Measured properties

- Sm2Ge2Se7 (compound's existence disputed by later work): band gap (experimental) 1.68 eV
- ZnSe (F-43m, zincblende, direct): band gap (experimental) 2.83 eV
- Y2O3: band gap (experimental) 5.7 eV
- Cs3Bi (film, approximate value): band gap (experimental) 0.7 eV
- SnO2 (approximate value, undoped n-type): band gap (experimental) 3.5 eV
- Si (Fd-3m, diamond cubic, indirect, 300 K): band gap (experimental) 1.11 eV
- Sb2Se3 (direct, approximate value): band gap (experimental) 1.2 eV
- Bi2Te3 (trigonal, indirect, 298 K): band gap (experimental) 0.14 eV